Experimental results

Ag (99.9% Ag) by measurement -> density 10.51 g/cm³